Ce3Fe25Cr4 (Nd3(Fe,Ti)29 type) by measurement -> monoclinic angle β 96.671 °
NaMnF4(H2O)3 by measurement -> monoclinic angle β 103.78 °
Cu3(AsO4)2 (lammerite) by measurement -> monoclinic angle β 111.72 °
Zr(HPO4)2(H2O) (α, P21/c setting) by measurement -> monoclinic angle β 111.38 °